Values from experiment

According to lab measurements, Bi2Te3 (approximate) has a melting point of 585 °C.
According to lab measurements, VN (Fm-3m, NaCl type) has a melting point of 2320 °C.
In the laboratory, K0.4Na0.6OH (solid solution at melting-curve minimum) shows a melting point of 185 °C.
According to lab measurements, ReP has a melting point of 1200 °C.
According to lab measurements, Mg(ClO4)2(H2O)6 (Pmn21, in a sealed tube) has a melting point of 193 °C.
According to lab measurements, Y3Fe5O12 (garnet, incongruent, to solid YFeO3 plus liquid) has a melting point of 1555 °C.
In the laboratory, TlF shows a melting point of 327 °C.
According to lab measurements, NH2SO3H (orthorhombic, melt decomposes) has a melting point of 205 °C.
In the laboratory, BeO (bromellite) shows a melting point of 2570 °C.
According to lab measurements, SnCl4 has a melting point of -36.2 °C.
In the laboratory, SiF4 shows a melting point of -90 °C.
In the laboratory, ZnO (P63mc, wurtzite, decomposes above 1700 C, below melting point) shows a melting point of 1975 °C.
In the laboratory, PbO shows a melting point of 892 °C.
According to lab measurements, NO2F (solid) has a melting point of -166 °C.
According to lab measurements, W0.75Re0.25 has a melting point of 3050 °C.
In the laboratory, K2WO4(KPO3)2 (congruent) shows a melting point of 646 °C.
According to lab measurements, CdGeAs2 (or peritectic or liquidus temperature) has a melting point of 668 °C.
According to lab measurements, LiCl(H2O) has a melting point of 93.5 °C.
In the laboratory, Cd0.616Cu0.384 (δ) shows a melting point of 555 °C.
In the laboratory, SnCl4(H2O)3 shows a melting point of 80 °C.
According to lab measurements, MnBr2 (hexagonal) has a melting point of 698 °C.
In the laboratory, CaBr2 (orthorhombic, with slight decomposition) shows a melting point of 730 °C.
According to lab measurements, CsF has a melting point of 697 °C.
According to lab measurements, InAs has a melting point of 940 °C.
According to lab measurements, Ca(NO3)2(H2O)4 has a melting point of 42.1 °C.
According to lab measurements, NaI has a melting point of 670 °C.
According to lab measurements, WAl12 (incongruent) has a melting point of 697 °C.
According to lab measurements, NbCl5 has a melting point of 202 °C.
According to lab measurements, KAlSiO4 (kaliophilite) has a melting point of 1800 °C.
According to lab measurements, Ga (approximate) has a melting point of 30 °C.
In the laboratory, K3PrCl6 (β) shows a melting point of 658 °C.
In the laboratory, GaP (cubic) shows a melting point of 1465 °C.